Experimental results

Task: give the experimental result for Pt (high-temperature value, from about a third of theta to theta, resistivity).
Answer: Debye temperature 240 K

Task: give the experimental result for Ge (from low-temperature T^3 heat capacity, calorimetric).
Answer: Debye temperature 370 K

Task: give the experimental result for InSb (F-43m, zincblende).
Answer: Debye temperature 208 K

Task: give the experimental result for Au (limit as T approaches 0 K).
Answer: Debye temperature 165 K

Task: give the experimental result for Bi2Te3 (R-3m).
Answer: Debye temperature 165 K

Task: give the experimental result for Pb0.97Mn0.03Te (elastic).
Answer: Debye temperature 160 K

Q: What Debye temperature has been measured for TaC0.93 (calorimetric)?
A: 483 K.

Task: give the experimental result for Ag (calorimetric).
Answer: Debye temperature 213 K